Measured properties

Experiment gives NdGaO3 (orthorhombic perovskite) a melting point of 1650 °C.